Values from experiment

Experiment gives Ga2Gd (P6/mmm, AlB2 type) a unit cell of a = 4.223 Å, c = 4.137 Å.
Experiments find that Ba(Sn0.22Pb0.78)3 (R-3m, BaPb3 type) has a unit cell of a = 7.288 Å, c = 25.406 Å.
Experiments find that KNiCl3 (hexagonal) has a unit cell of a = 11.795 Å, c = 5.926 Å.
Experiment gives Cu3Sn (γ, orthorhombic, 973 K) a unit cell of a = 4.772 Å, b = 5.514 Å, c = 4.335 Å.